| composition | heat of adsorption [kcal/mol], experimental |
|---|---|
| W (atomically clean surface, for H) | 68 |